When Li2CdSnS4 (orthorhombic, alternative axis setting, b and c interchanged) is measured, the unit cell is a = 7.96 Å, b = 6.49 Å, c = 6.97 Å.
Researchers measured TmMnO3 (P63cm, powder, hexagonal) and found that its unit cell is a = 6.08 Å, c = 11.36 Å.